Experimental results

According to lab measurements, Ba7Al4Sb9 (orthorhombic, calculated from the unit cell) has a density of 5.14 g/cm³. In the laboratory, Sr0.48Ba0.52Nb2O6 shows a density of 5.2 g/cm³. According to lab measurements, AsS (realgar, specific gravity) has a density of 3.55 g/cm³. According to lab measurements, B has a density of 2.338 g/cm³. According to lab measurements, Na2ZrCl6 has a density of 2.34 g/cm³. According to lab measurements, Cu5DyS4 (hexagonal) has a density of 5.45 g/cm³. In the laboratory, SiO2 (quartz, prasiolite (heat-treated green quartz)) shows a density of 2.65 g/cm³. In the laboratory, Th(BH4)4 shows a density of 2.56 g/cm³.